Measured properties

formula	unit cell (experimental)
SiO2 (Fd-3m, high cristobalite, high-temperature cubic phase)	a = 7.13 Å
CuFe2S3	a = 6.231 Å, b = 11.117 Å, c = 6.467 Å